As measured, TiO2 (for Ti) is found to have an activation energy of diffusion of 276 kJ/mol.
GaAs (for Ag, 873 to 1273 K) was studied experimentally, and its activation energy of diffusion equals 31.8 kJ/mol.
Fe0.568Cr0.432 (for Fe, 1273 to 1473 K) was studied experimentally, and its activation energy of diffusion equals 265 kJ/mol.
Mo (bcc, for Mo) was studied experimentally, and its activation energy of diffusion equals 437.5 kJ/mol.
As measured, Fe (Fm-3m, γ, for B) is found to have an activation energy of diffusion of 87.92 kJ/mol.
As measured, Au0.49Zn0.51 (β', ordered, for Zn, 701 to 923 K) is found to have an activation energy of diffusion of 115.1 kJ/mol.
Tl (polycrystal, β, for Tl, 513 to 573 K) was studied experimentally, and its activation energy of diffusion equals 80.18 kJ/mol.
As measured, Cd (for Zn, 453 to 573 K) is found to have an activation energy of diffusion of 79.5 kJ/mol.